Reported measurements

In the laboratory, PbI2 (α, hexagonal) shows a unit cell of a = 4.54 Å. According to lab measurements, Au (Fm-3m, fcc, 298 K) has a unit cell of a = 4.1 Å. According to lab measurements, Ce0.15Mg0.85Al2 (P63/mmc, MgZn2 type) has a unit cell of a = 5.52 Å, c = 8.89 Å. In the laboratory, Bi0.96Li0.02FeO3 (R3c, powder, rhombohedral R3c, nominal composition) shows a unit cell of a = 5.58 Å, c = 13.874 Å. In the laboratory, Ca5(PO4)3Cl (monoclinic chlorapatite, monoclinic cell, b = 2a, gamma = 120 deg) shows a unit cell of a = 9.628 Å, c = 6.764 Å. According to lab measurements, GeS (orthorhombic B16) has a unit cell of a = 10.47 Å, b = 4.297 Å, c = 3.641 Å. According to lab measurements, Al(OH)3 (hydrargillite) has a unit cell of a = 8.62 Å, b = 5.06 Å, c = 9.7 Å. According to lab measurements, Na2CaCu2(P2O7)2(H2O)10 (wooldridgeite) has a unit cell of a = 11.938 Å, b = 32.854 Å, c = 11.017 Å. According to lab measurements, Co2N (oP6) has a unit cell of a = 4.606 Å, b = 4.344 Å, c = 2.854 Å. In the laboratory, TaAl3 (I4/mmm, D0_22, face-centred tetragonal cell) shows a unit cell of a = 5.42 Å, c = 8.54 Å. In the laboratory, Na2GdO(PO4) (powder, orthorhombic) shows a unit cell of a = 14.709 Å, b = 10.661 Å, c = 13.081 Å. In the laboratory, RbTiOPO4 (298 K) shows a unit cell of a = 12.952 Å, b = 6.492 Å, c = 10.555 Å.